InSb (shallow acceptor, approximate, for Mn) by measurement -> defect level above the valence band 9 meV
GaP (acceptor, P site, for Ge) by measurement -> defect level above the valence band 257 meV
SiC (acceptor, for Al) by measurement -> defect level above the valence band 216 meV
GaAs (acceptor, Ga site, for Mg) by measurement -> defect level above the valence band 29 meV
Hg0.61Cd0.39Te (7.6e+14 carriers per cm³, acceptor, p-type, for Sb) by measurement -> defect level above the valence band 10.5 meV
InP (acceptor, for C) by measurement -> defect level above the valence band 43 meV
ZnSe (acceptor, approximate, LPE grown, for N) by measurement -> defect level above the valence band 90 meV
GaAs (double acceptor, neutral charge state, attributed to Ga on As site, for Ga antisite) by measurement -> defect level above the valence band 78 meV